- Zn (P63/mmc, hcp, 77 K): elastic constant C11 (measured) 176.77 GPa
- W (297 K): elastic constant C11 (measured) 522.39 GPa
- C (diamond, 298 K): elastic constant C11 (measured) 1079 GPa
- CdS (hexagonal): elastic constant C11 (measured) 84.32 GPa
- Ge (Fd-3m, diamond cubic, n-type, 45 ohm cm, 298 K): elastic constant C11 (measured) 128.5 GPa
- GeO2 (P42/mnm, rutile structure, 298 K): elastic constant C11 (measured) 337.2 GPa
- SrO: elastic constant C11 (measured) 180 GPa
- Li (298 K): elastic constant C11 (measured) 13.4 GPa
- TiC (cubic, 298 K): elastic constant C11 (measured) 500 GPa
- BN (cubic, 298 K): elastic constant C11 (measured) 820 GPa
- Ag3SbS3 (R3c, pyrargyrite): elastic constant C11 (measured) 52.7 GPa
- (Fe0.36Mg0.61Ca0.02)3Al2Si3O12 (Ia-3d, garnet): elastic constant C11 (measured) 292.2 GPa